Researchers measured KAl2(AlSi3O10)(OH)2 (muscovite, 298.15 K) and found that its heat capacity is 325.99 J/(mol K). When BeSO4(H2O)4 (298 K) is measured, the heat capacity is 217 J/(mol K). When Mn (1858 data) is measured, the heat capacity is 27.15 J/(mol K). Researchers measured Mg(OH)2 and found that its heat capacity is 77.51 J/(mol K).